Band gap
- cuprous chloride (CuCl): 3.4 eV
- CeInCu₂: 0 eV